Laboratory data

## TiN (film, CVD coating)
Measured results
linear thermal expansion coefficient: 9.5 10⁻⁶/K

## BaTiO3 (tetragonal, along c, 277 to 293 K)
Measured results
linear thermal expansion coefficient: 6.2 10⁻⁶/K

## SiC (typical value)
Measured results
linear thermal expansion coefficient: 4.2 10⁻⁶/K

## Al (Fm-3m, fcc, commercial purity, 99.5%, 373 to 573 K)
Measured results
linear thermal expansion coefficient: 25.6 10⁻⁶/K

## BeO (ceramic, 298 to 873 K)
Measured results
linear thermal expansion coefficient: 9.6 10⁻⁶/K

## PrSn3 (100 K)
Measured results
linear thermal expansion coefficient: 13.5 10⁻⁶/K

## LiF (443 K)
Measured results
linear thermal expansion coefficient: 39.5 10⁻⁶/K

## W (140 K)
Measured results
linear thermal expansion coefficient: 3.2 10⁻⁶/K

## PbS (Fm-3m, rock salt)
Measured results
linear thermal expansion coefficient: 20.27 10⁻⁶/K

## Pt (100 K)
Measured results
linear thermal expansion coefficient: 6.7 10⁻⁶/K

## CaCO3 (R-3c, calcite, along c, 293 to 373 K)
Measured results
linear thermal expansion coefficient: 25.3 10⁻⁶/K

## NiAl
Measured results
linear thermal expansion coefficient: 15 10⁻⁶/K